Al (compression, approximate or average value) was studied experimentally, and its Young's modulus equals 70 GPa. As measured, Ta2O5 (film, thin coating, possibly lowered by substrate influence) is found to have a Young's modulus of 108 GPa. TiO2 (film, sputtered or ion-assisted PVD coating) was studied experimentally, and its Young's modulus equals 110 GPa. Ni (film, electroplated microspecimen) was studied experimentally, and its Young's modulus equals 205 GPa. As measured, Tb (300 K) is found to have a Young's modulus of 55.7 GPa. As measured, Si3N4 (P63/m, ceramic, β, material C, hardness 14.5 GPa) is found to have a Young's modulus of 315 GPa. As measured, Zn (99.99% pure) is found to have a Young's modulus of 96.5 GPa. As measured, Nb (bcc, from measured elastic constants, along [001]) is found to have a Young's modulus of 152 GPa. As measured, B4C (value depends on density, 300 K) is found to have a Young's modulus of 480 GPa. Al2O3 (ceramic, 99.7% pure, 4.0% porosity, 20 um grains) was studied experimentally, and its Young's modulus equals 373 GPa. As measured, CoCrFeMnNi is found to have a Young's modulus of 215 GPa. As measured, H2O (ice, 257 K) is found to have a Young's modulus of 9.4 GPa. As measured, Al0.4Hf0.6NbTaTiZr (from compression stress-strain curve, 1273 K) is found to have a Young's modulus of 23.3 GPa. As measured, InP (F-43m) is found to have a Young's modulus of 86 GPa. As measured, Al2O3 (ceramic, 99% Al2O3, density 3.8 g/cm3) is found to have a Young's modulus of 336 GPa. B (amorphous, rods, about 99 wt% boron) was studied experimentally, and its Young's modulus equals 441 GPa. ThO2 (873 K) was studied experimentally, and its Young's modulus equals 218 GPa. As measured, SiC (ceramic, sintered, 5% porosity, 293 K) is found to have a Young's modulus of 400 GPa. As measured, ZrO2 (cubic, 298 K) is found to have a Young's modulus of 220 GPa. As measured, Ce (γ, 298 K) is found to have a Young's modulus of 33.6 GPa. B2O3 (amorphous) was studied experimentally, and its Young's modulus equals 17.5 GPa. As measured, ZrB2 (P6/mmm, ceramic, >95% dense) is found to have a Young's modulus of 490 GPa. As measured, Ag (maximum over directions, along [111]) is found to have a Young's modulus of 114.74 GPa. W (Im-3m, bcc, along [110]) was studied experimentally, and its Young's modulus equals 411 GPa.